{"formula": "Fe (Im-3m, α, fully dense, for P, 1133 to 1173 K)", "source": "experimental", "diffusion prefactor D0 [cm²/s]": 2.9}
{"formula": "Fe (Im-3m, α, δ, for H, 673 to 1173 K)", "source": "experimental", "diffusion prefactor D0 [cm²/s]": 0.0022}
{"formula": "Cu0.52Zn0.48 (for Zn, 772 to 991 K)", "source": "experimental", "diffusion prefactor D0 [cm²/s]": 0.0035}
{"formula": "KCl (above 400 C, neutron irradiated, for Ar)", "source": "experimental", "diffusion prefactor D0 [cm²/s]": 0.00079}
{"formula": "Au (for Au)", "source": "experimental", "diffusion prefactor D0 [cm²/s]": 0.13}
{"formula": "Si (negative-defect term, proportional to n/ni, for Sb)", "source": "experimental", "diffusion prefactor D0 [cm²/s]": 15}
{"formula": "Fe0.927Cr0.073 (for Fe, 923 to 1073 K)", "source": "experimental", "diffusion prefactor D0 [cm²/s]": 3560}
{"formula": "Zr (α, best mean over whole range, for O, 563 to 1773 K)", "source": "experimental", "diffusion prefactor D0 [cm²/s]": 1.3}
{"formula": "Fe (bcc, for Fe)", "source": "experimental", "diffusion prefactor D0 [cm²/s]": 4.1}
{"formula": "Si (interstitial diffusion, intrinsic Si, for Fe, 303 to 1473 K)", "source": "experimental", "diffusion prefactor D0 [cm²/s]": 0.0013}
{"formula": "AgI (interdiffusion, about 5 mol% concentration difference, for Cu, 451 to 701 K)", "source": "experimental", "diffusion prefactor D0 [cm²/s]": 0.00016}
{"formula": "Ni (self-diffusion, for Ni)", "source": "experimental", "diffusion prefactor D0 [cm²/s]": 1.3}
{"formula": "Au (chemical diffusion from 8.77 at.% Ag alloy, for Ag, 1079 to 1290 K)", "source": "experimental", "diffusion prefactor D0 [cm²/s]": 0.024}
{"formula": "CoFe (polycrystal, α, for Co, 1068 to 1218 K)", "source": "experimental", "diffusion prefactor D0 [cm²/s]": 2}
{"formula": "Mo0.39Pd0.61 (chemical interdiffusion, for Mo, 1273 to 1873 K)", "source": "experimental", "diffusion prefactor D0 [cm²/s]": 5.5e-05}
{"formula": "PbSe (for Ag, 673 to 1123 K)", "source": "experimental", "diffusion prefactor D0 [cm²/s]": 0.00074}